Values from experiment

Experiments find that Al2(PO4)(VO4)(H2O)8 (P2/m, at 589 nm, schoderite, middle principal value) has a refractive index of 1.5. Experiments find that MnF2 (at 589 nm, orthorhombic, middle principal value) has a refractive index of 1.5. Experiment gives LiYF4 (at 1053 nm, doped with 1 at.% Nd, along c, 298 K) a refractive index of 1.5. Experiments find that Be3Al2Si6O18 (P6/mcc, at 589 nm, beryl, natural pale green beryl, minor Fe, Mg, Na and water, along c) has a refractive index of 1.6. Experiment gives TiO2 (film, at 550 nm, dip-coated film) a refractive index of 2.3. Experiments find that Na2Mg3Si6O16(H2O)8 (at 589 nm, loughlinite, middle principal value) has a refractive index of 1.5. Experiment gives InN (3e+20 carriers per cm³, at 820 nm, heavily doped, 300 K) a refractive index of 2.9. Experiments find that Al2O3 (R-3c, at 116686 nm, sapphire, in the basal plane) has a refractive index of 3.1. Experiments find that MgCO3 (R-3c, at 589 nm, magnesite, in the basal plane) has a refractive index of 1.7. Experiments find that Ge (band 2-20 um) has a refractive index of 4. Experiment gives CaMg(CO3)2 (dolomite, orientation-averaged, visible, relative to air) a refractive index of 1.6. Experiments find that HgS (at 1060 nm, trigonal (32), along c, 293 K) has a refractive index of 3. Experiment gives BeAl2O4 (at 589 nm, chrysoberyl, greatest principal value) a refractive index of 1.8. Experiments find that BaTiO3 (perovskite, ferroelectric, in the basal plane) has a refractive index of 2.4. Experiments find that NH4H2PO4 (at 434 nm, in the basal plane) has a refractive index of 1.5. Experiment gives SiO2 (at 589 nm, keatite, greatest principal value) a refractive index of 1.5.